Measurements on Xe (solid, 77 K) yield a pressure derivative of the bulk modulus of 7.7.